[measured] Al (at 357 nm, polished surface): reflectance = 84 %
[measured] Cr (at 546 nm): reflectance = 68 %